Laboratory data

Experiment gives Ir (Fm-3m, fcc) a superconducting temperature of 0.105 K.

Experiments find that Nb3Sn (zero applied field) has a superconducting temperature of 18.3 K.

Experiment gives MgB2 (P6/mmm, film, AlB2 type, approximate, maximum, HPCVD film) a superconducting temperature of 41 K.

Experiments find that PdH (Fm-3m, rocksalt, approximate maximum, at x = 1.0) has a superconducting temperature of 9 K.

Experiments find that Nb3Sn (zero applied pressure) has a superconducting temperature of 17.09 K.

Experiments find that Bi1.80Pb0.38Sr2.01CuO6 (overdoped, oxygen content 6-delta) has a superconducting temperature of 13 K.

Experiment gives V3Si0.99Be0.01 (Pm-3n, Cr3Si type) a superconducting temperature of 16.6 K.

Experiment gives Tl1.82Ba2CuO5.49 (polycrystal, as quenched) a superconducting temperature of 74 K.

Experiments find that Nb0.75Zr0.25 (bcc β, quenched cast alloy) has a superconducting temperature of 11 K.

Experiments find that Cd (transition midpoint, zero field, long-annealed) has a superconducting temperature of 0.52036 K.

Experiment gives NbSe2 (2H) a superconducting temperature of 7.2 K.

Experiments find that Zr0.61Pd0.285O0.105 (Fd-3m, E9_3) has a superconducting temperature of 2.09 K.

Experiment gives La (hexagonal close-packed) a superconducting temperature of 5.2 K.

Experiment gives La1.92Ba0.08CuO4 a superconducting temperature of 28 K.

Experiment gives Tl2Ba2CuO6 a superconducting temperature of 83 K.

Experiment gives YBa2Cu3O6.5 (approximate value, oxygen content roughly 6.5) a superconducting temperature of 55 K.

Experiments find that LuOs2 (P63/mmc, C14) has a superconducting temperature of 3.49 K.

Experiments find that Nb3Ge (Pm-3n, film, A15, CVD film) has a superconducting temperature of 20.1 K.

Experiment gives TlBa2Ca3Cu4O11 (Tl1234, nominal parent formula) a superconducting temperature of 122 K.

Experiment gives Tb1.2Mo6S8 (upper end (onset) of transition range, zero pressure) a superconducting temperature of 1.36 K.

Experiment gives HgBa2CuO4.06 (maximum Tc, oxygen excess about 0.06) a superconducting temperature of 95 K.

Experiments find that Ta (bcc) has a superconducting temperature of 4.483 K.

Experiment gives Hg (solid) a superconducting temperature of 4.26 K.

Experiments find that YBa2Cu3O7 (film, Y-123, oxygen content 7-x) has a superconducting temperature of 91 K.

Experiments find that Ta0.325Nb0.325Zr0.117Hf0.117Ti0.117 (Im-3m, bcc) has a superconducting temperature of 6.7 K.

Experiments find that YbRh2Si2 (I4/mmm) has a superconducting temperature of 0.002 K.

Experiment gives SiV2.7Ru0.3 a superconducting temperature of 2.9 K.

Experiments find that SrTiO3 (perovskite, oxygen-deficient SrTiO3-x, reduced, approximate) has a superconducting temperature of 0.3 K.

Experiments find that YBa2Cu3O7 (film, onset, undoped film on SrTiO3, contains some Y2O3) has a superconducting temperature of 92.3 K.

Experiment gives CuRh2S4 (Fd-3m, spinel) a superconducting temperature of 4.7 K.

Experiments find that Tc (hcp) has a superconducting temperature of 8.2 K.

Experiment gives DyO0.9F0.1FeAs (1111) a superconducting temperature of 45 K.